Measured properties

Measurements on Sb (290 to 365 K) yield a heat capacity of 26 J/(mol K). By experiment, one obtains for Ti (polycrystal, alpha, commercial purity, 99.5% Ti, 298 K) a heat capacity of 25 J/(mol K). Measurements on AlB2 (P6/mmm, AlB2 type) yield a heat capacity of 44 J/(mol K). Measurements on Mo (Im-3m, bcc, 293 K) yield a heat capacity of 25 J/(mol K). By experiment, one obtains for In (tetragonal) a heat capacity of 28 J/(mol K). Measurements on Ca3(PO4)2 (β, 298 K) yield a heat capacity of 228 J/(mol K). Measurements on S (298 K) yield a heat capacity of 23 J/(mol K). Measurements on Co (α, 298.15 K) yield a heat capacity of 25 J/(mol K). By experiment, one obtains for HgO (red, 298 K) a heat capacity of 46 J/(mol K). Measurements on Ni (99.9% pure, 293 K) yield a heat capacity of 26 J/(mol K). By experiment, one obtains for Pb (mean over 0-100 C, 273 to 373 K) a heat capacity of 27 J/(mol K). Measurements on KBrO3 (298 K) yield a heat capacity of 105 J/(mol K). By experiment, one obtains for Al (99.5% purity (1350 aluminum), 293 K) a heat capacity of 24 J/(mol K). By experiment, one obtains for Zn(NO3)2(H2O)6 (solid) a heat capacity of 400 J/(mol K). By experiment, one obtains for UO3 (γ, 298.15 K) a heat capacity of 85 J/(mol K). By experiment, one obtains for VC (298 K) a heat capacity of 32 J/(mol K). Measurements on Rh (mean over the range, 273 to 373 K) yield a heat capacity of 26 J/(mol K). By experiment, one obtains for Ag (approximate, 293 K) a heat capacity of 26 J/(mol K). Measurements on Al (mean over 0 to 100 C, 273 to 373 K) yield a heat capacity of 25 J/(mol K). By experiment, one obtains for Cu0.656Zn0.344 (yellow brass, 298 K) a heat capacity of 24 J/(mol K). By experiment, one obtains for SrCO3 (298 K) a heat capacity of 81 J/(mol K). Measurements on Mg2V2O7 (296.32 K) yield a heat capacity of 203 J/(mol K). Measurements on Be (approximate, at ordinary temperatures) yield a heat capacity of 18 J/(mol K). Measurements on Be (293 K) yield a heat capacity of 16 J/(mol K).